Laboratory data

| formula | formation enthalpy [kJ/mol], experimental |
|---|---|
| ThO2 (thorianite, cubic, 298 K) | -1227 |
| Ba(ClO3)2 | -755 |
| Ag9GaTe6 (298 K) | -233.4 |
| MoSi2 (298 K) | -134 |
| NaHSO4 (298 K) | -1130 |
| Al2Se3 (defect wurtzite, 298 K) | -565 |
| Ni3Si (298 K) | -149 |
| BaF2 (α, 298.15 K) | -1208.8 |
| AuSb2 (298 K) | -19.5 |
| ZrB2 (298 K) | -300.6 |
| Fe2O3 (R-3c, hematite, 298 K) | -823.4 |
| MgO2 (298 K) | -622 |
| FeCO3 (siderite, 298 K) | -755.9 |
| NaHSO4 (298 K) | -1126.3 |
| TiN (Fm-3m, rock-salt, 298 K) | -332.2 |
| Na2UO4 (rhomb, 298 K) | -1889.5 |
| InAs (cubic, 298 K) | -57.7 |
| LiBH4 (298 K) | -184.72 |
| Rb2O3 (298.15 K) | -527 |
| CaH2 (Pnma, orthorhombic) | -181.5 |
| IrSi | -133.89 |
| MnCO3 (trigonal, 298 K) | -894 |
| Ga2O (298 K) | -343 |
| UO3 (δ, 298.15 K) | -1209 |